{"formula": "Al (298 K)", "source": "experimental", "linear thermal expansion coefficient [10⁻⁶/K]": 22}
{"formula": "WSi2 (273 to 1273 K)", "source": "experimental", "linear thermal expansion coefficient [10⁻⁶/K]": 8.2}
{"formula": "Al2O3 (ceramic, 99.6% Al2O3 substrate, 298 to 573 K)", "source": "experimental", "linear thermal expansion coefficient [10⁻⁶/K]": 6.7}
{"formula": "Pb (chemical lead)", "source": "experimental", "linear thermal expansion coefficient [10⁻⁶/K]": 30}